composition, source, pressure derivative of the bulk modulus
NaBr (298 K), measured, 4.953
KF, measured, 5.38
Sn, measured, 5.2
"Am (P63/mmc, dhcp)", measured, 6
"BaF2 (Fm-3m, fluorite, isothermal, 298 K)", measured, 5.09
CaO (6-coordinate), measured, 4.7
"CaSiO3 (Pm-3m, cubic perovskite, with K0 = 232 GPa)", measured, 4.8
GaS, measured, 5.2
RbI (220 K), measured, 5.225
NaCl, measured, 5.32
In2O3 (hexagonal), measured, 4.74
"Rb (mean of several measurements, ±0.3, 298 K)", measured, 3.3
"KI (isothermal, 298 K)", measured, 6.16
"Fe2SiO4 (fayalite, Birch-Murnaghan fit to compression data)", measured, 5.4
Ti (α), measured, 4.37
ThSb (6-coordinated), measured, 5.2
"CsI (Pm-3m, CsCl structure, isothermal pressure derivative of adiabatic modulus, 298 K)", measured, 5.34
"CaO (Fm-3m, rocksalt, adiabatic)", measured, 6
"ZnS (F-43m, powder, B3, 10 um grain size)", measured, 7
"MgSiO3 (perovskite, isothermal)", measured, 3.9
AgBr, measured, 6.8
"NaCl (Fm-3m, rock salt, adiabatic modulus, 300 K)", measured, 5.27
"InSb (F-43m, zincblende)", measured, 4.88
"TlBr (Pm-3m, CsCl structure, isothermal, converted from adiabatic value, 300 K)", measured, 7.5
Ca (isothermal), measured, 3.7
"Al63Cu24Fe13 (powder, icosahedral quasicrystal, third-order Birch-Murnaghan EOS fit, 298 K)", measured, 4.79
"Mg2SiO4 (Imma, polycrystal, wadsleyite, adiabatic, anhydrous, 300 K)", measured, 4.81
"CaMgSi2O6 (clinodiopside, isothermal)", measured, 4.5
"Pb (Im-3m, bcc, high-pressure phase, extrapolated to zero pressure)", measured, 7.16
"NaI (Fm-3m, rock salt, adiabatic modulus, 298 K)", measured, 5.48
SrSe, measured, 5.5
Ti, measured, 3.4